{"formula": "C (graphite, reactor graphite, 298 K)", "source": "experimental", "heat capacity [J/(mol K)]": 8.53}
{"formula": "Ca (293 K)", "source": "experimental", "heat capacity [J/(mol K)]": 26.1}
{"formula": "B4C (ceramic, hot pressed)", "source": "experimental", "heat capacity [J/(mol K)]": 52.5}
{"formula": "Ti2O3 (298.15 K)", "source": "experimental", "heat capacity [J/(mol K)]": 95.8}
{"formula": "Mo (298 K)", "source": "experimental", "heat capacity [J/(mol K)]": 23.41}
{"formula": "Ca(OH)2 (constant value over the range, 276 to 373 K)", "source": "experimental", "heat capacity [J/(mol K)]": 89.5}
{"formula": "HfO2 (296.34 K)", "source": "experimental", "heat capacity [J/(mol K)]": 59.9}
{"formula": "TiSi2 (298.15 K)", "source": "experimental", "heat capacity [J/(mol K)]": 65.5}
{"formula": "Sc (273 K)", "source": "experimental", "heat capacity [J/(mol K)]": 25.24}
{"formula": "U (298 K)", "source": "experimental", "heat capacity [J/(mol K)]": 27.45}
{"formula": "FeTiO3 (ilmenite, from fit to calorimetric data, 298 K)", "source": "experimental", "heat capacity [J/(mol K)]": 99.2}
{"formula": "Co (mean over 0-100 C, 273 to 373 K)", "source": "experimental", "heat capacity [J/(mol K)]": 25.3}
{"formula": "Na", "source": "experimental", "heat capacity [J/(mol K)]": 28.14}
{"formula": "AlSb (F-43m, sphalerite, 273.2 K)", "source": "experimental", "heat capacity [J/(mol K)]": 45.68}
{"formula": "B (rhombohedral)", "source": "experimental", "heat capacity [J/(mol K)]": 11.1}
{"formula": "W (bcc)", "source": "experimental", "heat capacity [J/(mol K)]": 25}
{"formula": "Re (hcp, 298 K)", "source": "experimental", "heat capacity [J/(mol K)]": 27.3}
{"formula": "InAs (listed as cv, 300 K)", "source": "experimental", "heat capacity [J/(mol K)]": 47.4}
{"formula": "Cr (300 K)", "source": "experimental", "heat capacity [J/(mol K)]": 23.9}
{"formula": "Al2SiO5 (Pnma, sillimanite, 296.5 K)", "source": "experimental", "heat capacity [J/(mol K)]": 122.1}
{"formula": "SiC (CVD material)", "source": "experimental", "heat capacity [J/(mol K)]": 28.4}
{"formula": "LiCl (298 K)", "source": "experimental", "heat capacity [J/(mol K)]": 48.39}
{"formula": "Sm (298 K)", "source": "experimental", "heat capacity [J/(mol K)]": 30.1}
{"formula": "C (graphite, mean over the range, 273 to 373 K)", "source": "experimental", "heat capacity [J/(mol K)]": 10.1}